Experimental results

[measured] WO3 (powder, monoclinic, 4f7/2, W6+, untreated, for W): core-level binding energy = 35.6 eV
[measured] Fe2(WO4)3 (4f7/2, for W): core-level binding energy = 36.3 eV